Experiments find that RhSb2 (incongruent) has a melting point of 1100 °C.
Experiment gives Ti(NO3)4 a melting point of 56 °C.
Experiment gives K2CrO4 a melting point of 984 °C.
Experiment gives EuB6 (cubic) a melting point of 2600 °C.
Experiment gives CaWO4 a melting point of 1570 °C.
Experiments find that InBr3 (monoclinic) has a melting point of 420 °C.
Experiment gives Ge (Fd-3m, diamond) a melting point of 942 °C.
Experiment gives CdSnP2 (incongruent, to solid CdP2 plus melt) a melting point of 570 °C.